Researchers measured NaAlSi3O8 (albite (low)) and found that its unit cell is a = 8.14 Å, b = 12.79 Å, c = 7.16 Å.
When Sm2SnS5 (orthorhombic) is measured, the unit cell is b = 7.77 Å.
When CdGd6Si2S14 (hexagonal) is measured, the unit cell is a = 9.97 Å.
Researchers measured TiNi (monoclinic martensite) and found that its unit cell is a = 2.89 Å, b = 4.12 Å, c = 4.62 Å.